Measured properties

| compound | standard entropy [J/(mol K)], lab-measured |
|---|---|
| PbO2 (298.15 K) | 69 |
| CaCl2 (298.15 K) | 113 |
| Nd2WO6 | 221 |
| Th(NO3)4(H2O)5 (orthorhombic, 298 K) | 543 |
| NaClO3 (298 K) | 123 |
| MgO (periclase, coarse-crystalline, 298 K) | 27 |
| NiTiO3 (R-3, 298 K) | 86 |
| CuGeSe2 (298 K) | 155 |
| Yb2O3 (cubic, 298.15 K) | 133 |
| PbSe | 103 |
| Fe0.95O (Fm-3m, NaCl type, 298 K) | 59 |
| Ca3Al2O6 (cubic, 298 K) | 205 |
| K2B4O7 | 208 |
| Cu (from free-energy function at 298.15 K, 298.15 K) | 33 |
| In (298 K) | 58 |
| ZnS (cubic (α)) | 58 |
| Na2SiO3 (orthorhombic, 298 K) | 114 |
| VO2 (alpha, monoclinic, 298 K) | 52 |
| TiO (298 K) | 35 |
| SrO | 56 |
| CaAl2SiO6 (pyroxene, 298 K) | 145 |
| Mg5(CO3)4(OH)2(H2O)4 (hydromagnesite, 298.15 K) | 504 |
| GaP (F-43m, zincblende, 298.15 K) | 51 |
| TiO2 (rutile, 298.15 K) | 50 |
| FeTiO3 (298 K) | 108 |
| CaTiO3 (298 K) | 94 |
| AlAs (cubic, 298 K) | 60 |
| Be(OH)2 (beta) | 46 |
| Eu2O3 (cubic, 298 K) | 146 |
| Cd (298.15 K) | 52 |
| P (black, 298.15 K) | 23 |
| PbSO4 (298 K) | 148 |